IrSi3
Band gap: 0 eV

UIrGa
Band gap: 0 eV

IrSiZr
Band gap: 0 eV

Ba3Ir4Ge16
Band gap: 0 eV

Zr2Ir
Band gap: 0 eV

IrMn3
Band gap: 0 eV